Experimental results

In the laboratory, Yb (5s1/2, for Yb) shows a core-level binding energy of 53 eV.